Laboratory data

compound & method & piezoelectric coefficient e24 [C/m²] \\
\hline
Ba2NaNb5O15 & experiment & 3.4 \\